- SnO2 (tetragonal, approximate diffuse absorption edge, light polarized parallel to c, optical absorption, along c): optical gap (measured) 3.95 eV